Cu (Fm-3m, fcc) | lab-measured | elastic constant C44 82 GPa
K0.8Na0.2NbO3 (orthorhombic, [001]c-poled multidomain, constant field) | lab-measured | elastic constant C44 79 GPa
Al2O3 (R-3c, corundum) | lab-measured | elastic constant C44 146.15 GPa
PbSe (cubic) | lab-measured | elastic constant C44 16 GPa